Experimental results

In the laboratory, InSb (zincblende, heavy hole, along [111], 20 K) shows a hole mass of 0.44 m_e. According to lab measurements, Sb (semimetal, H-point hole ellipsoid, principal-axis mass, along principal axis 1, 4.2 K) has a hole mass of 0.068 m_e. In the laboratory, CuAlS2 (topmost valence band V1, from exciton translation mass 1.0-1.3, heavy holes) shows a hole mass of 1.1 m_e. In the laboratory, InSe (hexagonal, in the basal plane) shows a hole mass of 0.5 m_e. In the laboratory, HgSe (F-43m, zinc blende, single value) shows a hole mass of 0.78 m_e. In the laboratory, PbSe (longitudinal, 0 K) shows a hole mass of 0.068 m_e. According to lab measurements, Cu2O (Pn-3m) has a hole mass of 0.58 m_e. In the laboratory, Si (Fd-3m, diamond, density-of-states, 4 K) shows a hole mass of 0.59 m_e. According to lab measurements, GeTe (2e+20 carriers per cm³, density-of-states) has a hole mass of 0.3 m_e. In the laboratory, GaAs (averaged mass, 300 K) shows a hole mass of 0.5 m_e. According to lab measurements, PbTe (curvature mass, multiple valence band maxima, transverse, 298 K) has a hole mass of 0.02 m_e. In the laboratory, PbTe (longitudinal) shows a hole mass of 0.3 m_e.